[measured] Cd (70 K): thermal conductivity = 1.08 W/(cm K)